Table 9. Energy gap of some solids
Material	$E_g$ (eV)
Pb₇S₂Br₁₀	2.0
PbSnS₂	1.05